Reported measurements

- GaAs (n-N isotype heterojunction, with Al0.3Ga0.7As): size of the conduction band offset (experimental) 0.25 eV
- InP (with In0.53Ga0.47As, InP's edge is higher): size of the conduction band offset (experimental) 0.27 eV